Values from experiment

When Pb4SO4(CO3)2(OH)2 (leadhillite, from specific gravity) is measured, the density is 6.6 g/cm³.

When Cu12Sb4S13 (tetrahedrite, 299 K) is measured, the density is 5 g/cm³.

Researchers measured CaAl2Si2O8(H2O)4 (gismondine) and found that its density is 2.2 g/cm³.

Researchers measured Ca0.8Sm0.2TiO3 (Pnma, ceramic, orthorhombic perovskite, X-ray density, 298 K) and found that its density is 4.7 g/cm³.

Researchers measured YAlO3 (laser host, lightly Yb-doped) and found that its density is 5.3 g/cm³.

When Sr3AlAs3 (orthorhombic, from X-ray cell, 200 K) is measured, the density is 4.3 g/cm³.

When Nd (bcc) is measured, the density is 6.8 g/cm³.

When H2O (ice XVII (hexagonal)) is measured, the density is 0.85 g/cm³.